Experimental results

According to lab measurements, In (film, oxygen-doped during evaporation, 815 A thick, on sapphire) has a superconducting temperature of 3.44 K.
According to lab measurements, Nb3Ge (Pm-3n, A-15, CVD sample, before irradiation) has a superconducting temperature of 20.9 K.
According to lab measurements, MgB2 (polycrystal, onset, undoped bulk sintered, in 1 mT) has a superconducting temperature of 38.5 K.
In the laboratory, Ta0.335Nb0.335Zr0.11Hf0.11Ti0.11 (Im-3m, bcc) shows a superconducting temperature of 7.75 K.